| composition | zone-centre TO phonon [cm⁻¹], measured |
|---|---|
| NiO (Fm-3m, NaCl-type, black NiO, cation deficient, 298 K) | 440 |
| InSb (160 K) | 181.5 |
| LiBr (Fm-3m, film, NaCl structure, 90 K) | 183.5 |
| InP | 302.94 |
| ZnSe | 207 |
| GaAs (80 K) | 271 |
| CdTe (film, 0.9 um thick film on Al) | 139 |
| LiCl | 191 |
| SiC (cubic, 298 K) | 796.2 |
| LiH | 583.97 |
| HgTe (F-43m, zincblende, 77 K) | 119 |
| ZnSe (F-43m, zincblende) | 203 |
| ZnO (P63mc, wurtzite, E1) | 407 |
| ZnTe (zincblende) | 177 |
| KI (low temperature) | 110 |
| LiF | 307 |
| C (Fd-3m, diamond, pure 13C, from polynomial fit to Raman data) | 1281.1 |
| Si (film, crystallised from a-Si:H under Pd by 550 C anneal) | 520 |
| RbF (Fm-3m, film, NaCl structure, 90 K) | 162 |
| Hg0.89Mn0.11Te (F-43m, zincblende, HgTe-like mode of mixed crystal, 77 K) | 119 |
| InN (P63mc, film, 1.2e+18 carriers per cm³, wurtzite, E1, n-type, in the basal plane) | 476.2 |
| GaSb (table mostly at 300 K) | 228 |
| BaF2 (Fm-3m, fluorite, 298 K) | 187.5 |
| AlN (P63mc, wurtzite, A1, whisker) | 608.5 |
| NiO (Fm-3m, NaCl type) | 401 |
| InSb (p-type, 298 K) | 180 |
| AgBr | 79 |
| TlCl (Pm-3m, CsCl type) | 63.02 |
| SiC (F-43m, film, 3C, layer on Si substrate, measured at void, minor 6H present) | 794.4 |
| Si (Fd-3m, diamond cubic, triply degenerate F2g mode, approximate, 298 K) | 521 |
| Al0.18Ga0.82As (AlAs-like mode) | 360.1 |
| CdTe0.94Se0.06 (main mode of mixed crystal, 80 K) | 144 |